Experimental results

- Mo ((100) face): work function (measured) 4.46 eV